## Lu (along c, 194 K)
Experimental results
thermal conductivity: 25 W/(m K)

## Au (mean over 0-100 C, 273 to 373 K)
Experimental results
thermal conductivity: 315.5 W/(m K)